composition, source, unit cell
PbHgCu3BiSe5 (petrovicite), measured, "a = 16.18 Å, b = 14.68 Å, c = 4.33 Å"
"WN0.50 (Fm-3m, B1 (NaCl))", measured, a = 4.13 Å
PbBeF4 (barite type), measured, "a = 8.44 Å, b = 5.34 Å, c = 6.88 Å"
Rb(VO)Al(PO4)2(H2O), measured, "a = 7.88 Å, b = 8.06 Å, c = 14.06 Å"
"Mg2VO4 (Fd-3m, spinel, slowly cooled)", measured, a = 8.39 Å
"Sm2Fe16.5Ti0.5N2.7 (powder, nitrided 1 h at 500 C, nominal composition)", measured, "a = 8.77 Å, c = 12.72 Å"
La(ClO4)3(H2O)6 (Fm-3m), measured, a = 12.17 Å
"Si (Ia-3, BC8, phase formed at high pressure)", measured, a = 6.64 Å
Hg2Mn2SF6 (cubic), measured, a = 10.95 Å
Zn(NH3)4(BF4)2 (orthorhombic), measured, "a = 10.52 Å, b = 7.89 Å, c = 13.35 Å"
LiFeAs (P4/nmm), measured, "a = 3.79 Å, c = 6.36 Å"
"MgPd (P4/mmm, CuAu I type (L1_0))", measured, c = 3.42 Å